Measured properties

## CuI (film, cubic, polycrystalline film grown by SILAR)
Lab-measured results
optical gap: 2.97 eV